Experimental results

Ge (acceptor, ionization energy, for Al) | experimental | defect level above the valence band 0.0102 eV
SiC (acceptor, first of two levels, thermal activation energy at low concentration, for Be) | experimental | defect level above the valence band 0.43 eV